Reported measurements

In the laboratory, YbNi2B2C (Curie-Weiss fit 150-300 K) shows a Curie-Weiss temperature of -101 K. In the laboratory, (NH4)2Mn(SO4)2(H2O)6 shows a Curie-Weiss temperature of -0 K. In the laboratory, CrI3 (P3112) shows a Curie-Weiss temperature of 70 K. According to lab measurements, FeSO4(H2O)7 has a Curie-Weiss temperature of -1 K. In the laboratory, CsMnCl3 (R-3m, trigonal) shows a Curie-Weiss temperature of -145 K. In the laboratory, AgFe3(SO4)2(OH)6 (jarosite) shows a Curie-Weiss temperature of -803 K. In the laboratory, Mn0.3NbS2 (fit below 100 K) shows a Curie-Weiss temperature of 40 K. In the laboratory, SmRh4B4 (Curie-Weiss fit plus Van Vleck term) shows a Curie-Weiss temperature of -1.93 K. According to lab measurements, La0.7Ca0.3CoO3 (perovskite) has a Curie-Weiss temperature of 150 K. According to lab measurements, Cr0.006Au0.994 (approximate, spin-glass alloy) has a Curie-Weiss temperature of 0 K. In the laboratory, Zn0.999845Mn0.000155 (polycrystal, 155 ppm Mn, cold-rolled, fit 2.7-50 K) shows a Curie-Weiss temperature of -1 K. According to lab measurements, Ce3Ga2 (fit above about 73 K) has a Curie-Weiss temperature of -40 K. In the laboratory, UAlRu (P-62m, modified Curie-Weiss fit above 100 K) shows a Curie-Weiss temperature of -95 K. According to lab measurements, Gd0.54Er0.46NiAl has a Curie-Weiss temperature of 36.4 K. In the laboratory, EuCu2Ge2 shows a Curie-Weiss temperature of -20 K. In the laboratory, SrCo2P2 (Curie-Weiss fit 200-300 K, along c) shows a Curie-Weiss temperature of -90 K. In the laboratory, CaFe3Si2O8(OH) (ilvaite) shows a Curie-Weiss temperature of -300 K. In the laboratory, KMnF4 (powder) shows a Curie-Weiss temperature of -45 K. In the laboratory, PrRhSn (Fe2P type) shows a Curie-Weiss temperature of 10 K. According to lab measurements, CePd2Si (Pnma, Fe3C type) has a Curie-Weiss temperature of -11 K. In the laboratory, MnBr2 shows a Curie-Weiss temperature of -2 K. According to lab measurements, Cu0.9997Mn0.0003 has a Curie-Weiss temperature of 0 K. According to lab measurements, Mn0.33NbSe2 has a Curie-Weiss temperature of 3 K. In the laboratory, Pt0.975Mn0.025 (approximate value, dilute spin glass alloy, fit above freezing temperature, for Mn) shows a Curie-Weiss temperature of -1 K. In the laboratory, KMn0.933Co0.067F3 (fitted over 300 to 600 K) shows a Curie-Weiss temperature of -164 K. According to lab measurements, TmMn4Al8 (I4/mmm, ThMn12 type) has a Curie-Weiss temperature of 5 K. In the laboratory, MnSO4(H2O) (powder) shows a Curie-Weiss temperature of -26 K. In the laboratory, Gd5Si4 shows a Curie-Weiss temperature of 349 K. In the laboratory, GdRhSi3 shows a Curie-Weiss temperature of -13 K. According to lab measurements, Co2MnSn has a Curie-Weiss temperature of 870 K. In the laboratory, Co5(OH)8(H2O)2(NO3)2 (Curie-Weiss fit above 150 K) shows a Curie-Weiss temperature of -37 K. In the laboratory, UPd2Sn shows a Curie-Weiss temperature of -77 K.